Laboratory data

In the laboratory, MgFe2O4 (spinel) shows a Curie temperature of 710 K.
In the laboratory, LaCo2P2 shows a Curie temperature of 125 K.
According to lab measurements, CsFeF3 (6H) has a Curie temperature of 60 K.
According to lab measurements, Nd5Fe2B6 (R-3m) has a Curie temperature of 64.5 K.
In the laboratory, Ba0.8La0.2Fe12O19 (P63/mmc, magnetoplumbite) shows a Curie temperature of 715 K.
According to lab measurements, Cu0.8Zn0.2Fe2O4 has a Curie temperature of 525 K.
According to lab measurements, Dy (first-order ferromagnetic to helical antiferromagnetic transition, zero field) has a Curie temperature of 85 K.
In the laboratory, Eu0.97La0.03TiO3 (polycrystal) shows a Curie temperature of 5.7 K.
According to lab measurements, Dy(OH)3 has a Curie temperature of 3.48 K.
In the laboratory, Dy0.6Er0.4Al2 (in a field of 19 kOe) shows a Curie temperature of 49 K.
According to lab measurements, YCo5 has a Curie temperature of 922 K.
According to lab measurements, FeV2O4 (spinel, approximate, ferrimagnetic transition) has a Curie temperature of 110 K.
According to lab measurements, MnIn0.2Cr1.8S4 (Fd-3m, spinel) has a Curie temperature of 48 K.
In the laboratory, Cd0.4Mn2.6O4 shows a Curie temperature of 24.5 K.
According to lab measurements, Dy0.50Er0.50NiAl has a Curie temperature of 25 K.
In the laboratory, Cr2Ge2Te6 (two-dimensional crystal) shows a Curie temperature of 20 K.
According to lab measurements, Fe3O4 (spinel) has a Curie temperature of 858 K.
According to lab measurements, Y2.5Gd0.5Fe4GaO12 (film, garnet, approximate, nominal composition, LPE film on GGG) has a Curie temperature of 400 K.
In the laboratory, Eu0.70La0.30S shows a Curie temperature of 24.7 K.
According to lab measurements, Th2Co17 (R-3m, Th2Zn17 type) has a Curie temperature of 1053 K.
In the laboratory, CeFe10SiC0.5 shows a Curie temperature of 390 K.
According to lab measurements, La0.7Sr0.3Mn0.92Ti0.08O3 has a Curie temperature of 235 K.
According to lab measurements, Ni2MnSn (Fm-3m, L2_1) has a Curie temperature of 344 K.
According to lab measurements, Rb2CuCl4(H2O)2 (tetragonal) has a Curie temperature of 1.02 K.
In the laboratory, Gd0.91Lu0.09 shows a Curie temperature of 267 K.
According to lab measurements, NiCr0.5Fe1.5O4 (ceramic, nanocrystalline) has a Curie temperature of 705.32 K.
In the laboratory, Pd0.999Fe0.001 shows a Curie temperature of 0.78 K.
In the laboratory, La0.67Sr0.33Mn0.95Fe0.05O3 shows a Curie temperature of 275 K.
According to lab measurements, Ni2MnGa has a Curie temperature of 390 K.
In the laboratory, Ho0.804Y0.196 shows a Curie temperature of 20 K.
According to lab measurements, YCo5 has a Curie temperature of 977 K.
According to lab measurements, Sr1.9Na0.03FeMoO6 (I4/m, polycrystal, double perovskite, tetragonal I4/m, 86.59% Fe/Mo order, Na content by ICP) has a Curie temperature of 410 K.